Reported measurements

## W (film, at 1060 nm, evaporated film, 298 K)
Measured results
reflectance: 58 %

## Cu6PbO8 (at 650 nm, murdochite)
Measured results
reflectance: 18 %

## SiC (at 308 nm)
Measured results
reflectance: 23 %

## Au (at 1000 nm)
Measured results
reflectance: 97 %

## Ag3Mn2Pb4Sb7As4S24 (P21/c, at 471.1 nm, oyonite, Rmax of bireflectant section)
Measured results
reflectance: 40 %

## Cu5FeS4 (at 546 nm, bornite, tetragonal)
Measured results
reflectance: 21 %

## UO2 (at 589 nm, uraninite, natural mineral, may contain Th, Pb, rare earths)
Measured results
reflectance: 14 %

## HgS (at 400 nm, cinnabar, R1, lower of two polarisations)
Measured results
reflectance: 36 %

## SiO2 (amorphous, at 1e+06 nm, at 300 GHz, partly sample-dependent)
Measured results
reflectance: 10 %

## FeTe2 (frohbergite, mean, green light, in air)
Measured results
reflectance: 45 %

## NaF (at 30000 nm, polished surface)
Measured results
reflectance: 86 %

## InP (at 826.6 nm, 300 K)
Measured results
reflectance: 30 %

## AgSbS2 (at 546 nm, miargyrite, in air, R1 (lower of two polarised values))
Measured results
reflectance: 32 %

## Ni (film, at 1938 nm)
Measured results
reflectance: 86 %

## InAs (at 413.3 nm)
Measured results
reflectance: 41 %

## Pb2Ag3Sb3S8 (at 640 nm, diaphorite)
Measured results
reflectance: 38 %